composition, source, density [g/cm³]
K2SiO3, measured, 2.27
"NaYF4 (Fm-3m, β, fluorite structure, 298 K)", measured, 3.87
"Ba4Mn3N6 (Pbcn, powder, X-ray density, 298 K)", measured, 5.94
"Cu0.92Ti2S4 (Fd-3m, spinel, directly measured density)", measured, 3.78